## CaCO3 (along c, 83 K)
Measured results
thermal conductivity: 25 W/(m K)

## Cr2AlC (211 MAX phase, lattice part, electronic part subtracted via Wiedemann-Franz, 300 K)
Measured results
thermal conductivity: 9 W/(m K)

## Cu0.58Ni0.42 (constantan, 60% Cu 40% Ni taken as weight percent)
Measured results
thermal conductivity: 22.7 W/(m K)

## TiC (face-centred cubic)
Measured results
thermal conductivity: 21 W/(m K)